{"formula": "Y2O3 (295 K)", "source": "experimental", "density [g/cm³]": 5.045}
{"formula": "CrPO4(H2O)6 (triclinic)", "source": "experimental", "density [g/cm³]": 2.12}
{"formula": "K2Cr2O7 (lopezite, specific gravity of mineral)", "source": "experimental", "density [g/cm³]": 2.69}
{"formula": "GeSeTe (β, phase obtained by shock compression)", "source": "experimental", "density [g/cm³]": 5.2}
{"formula": "Pb2Bi2S5 (Pnma, cosalite, calculated from X-ray cell)", "source": "experimental", "density [g/cm³]": 7.12}
{"formula": "Ag2S (P21/c, acanthite, calculated from X-ray cell)", "source": "experimental", "density [g/cm³]": 7.24}
{"formula": "PbMn3Al4(CO3)4(SO4)O5(H2O)5 (nasledovite)", "source": "experimental", "density [g/cm³]": 3.07}
{"formula": "TbCl3(H2O)6", "source": "experimental", "density [g/cm³]": 2.513}